formula & method & diffusion prefactor D0 [cm²/s] \\
\hline
Ag (second term of two-exponential fit, for Ag, 550 to 1228 K) & experiment & 15.1 \\
Cu0.606Ni0.186Zn0.208 (polycrystal, for Zn, 1021 to 1213 K) & experiment & 0.73 \\
Cu (for Tl) & experiment & 0.71 \\
Ti (Im-3m, β (bcc), low-temperature range of non-Arrhenius data, for Fe, 1173 to 1523 K) & experiment & 0.0078 \\
Zr (for Mn, 1223 to 1423 K) & experiment & 0.0056 \\
Si (negative-defect term, proportional to n/ni, for As) & experiment & 12 \\
Si (for Er, 1373 to 1523 K) & experiment & 0.002 \\
Ge (vacancy contribution to self-diffusion, derived from Cu in-diffusion, for Ge) & experiment & 21.3 \\